Experimental results

[lab-measured] Si3Al3O3N5 (ceramic, sialon, indicative value, varies with processing and porosity): Young's modulus = 300 GPa
[lab-measured] YBa2Cu3O7: Young's modulus = 116 GPa
[lab-measured] Cu3SbSe4 (298 K): Young's modulus = 53 GPa
[lab-measured] ZrO2: Young's modulus = 253 GPa
[lab-measured] ZnS (α): Young's modulus = 87 GPa
[lab-measured] W (bulk): Young's modulus = 400 GPa
[lab-measured] GaP (polycrystal, 298 K): Young's modulus = 139 GPa
[lab-measured] Cu (film, electroplated film on TaN/oxide, air-aged, annealed 250 C, after chemical-mechanical polishing): Young's modulus = 144.04 GPa